Measured properties

MoB (β) | lab-measured | melting point 2550 °C
Ti0.15W0.85O2 (incongruent, to melt + W; minimum of solidus) | lab-measured | melting point 1505 °C
Ca4Ti3O10 (incongruent, peritectic decomposition to CaTiO3) | lab-measured | melting point 1755 °C
UN (under 253 kPa nitrogen) | lab-measured | melting point 2850 °C
Ti2O3 | lab-measured | melting point 1760 °C
Fe4Mo2C | lab-measured | melting point 1400 °C
Pb2As2S5 (dufrenoysite) | lab-measured | melting point 525 °C
Li3ZrF7 | lab-measured | melting point 640 °C